Measured properties

ZnS (at 633 nm, α, along c) | lab-measured | refractive index 2.351
Pb2ScTaO6 (at 457 nm, perovskite) | lab-measured | refractive index 2.589